Measured properties

MnO2 (polianite, tetragonal, specific gravity of mineral) | measured | density 5 g/cm³
C60 (fcc fullerite, theoretical (pore-free) density) | measured | density 1.65 g/cm³
Al(OH)3 (powder) | measured | density 2.34 g/cm³
Ta2O5 (rhombic) | measured | density 8.2 g/cm³
Ca3Al2(SiO4)3 (Ia-3d, grossular, approximate, near-pure mineral, from specific gravity) | measured | density 3.65 g/cm³
Pb2CO3Cl2 (P4/mbm, phosgenite) | measured | density 6.133 g/cm³
HF (solid, solid state) | measured | density 1.663 g/cm³
Ca4Al2Fe2O10 (brownmillerite) | measured | density 3.72 g/cm³
Sn (silvery metallic form) | measured | density 7.31 g/cm³
Fe (polycrystal, ingot iron, 99.9+% Fe) | measured | density 7.86 g/cm³
Ca3Al2O6 (β) | measured | density 3.04 g/cm³
LiPO3 | measured | density 2.461 g/cm³
Mg(NH4)2H2(PO4)2(H2O)4 (schertelite) | measured | density 1.82 g/cm³
Mg2Pb (415 K) | measured | density 5.079 g/cm³
SiO2 (α-tridymite (high-temperature form), high-temperature form) | measured | density 2.228 g/cm³
Cu | measured | density 9 g/cm³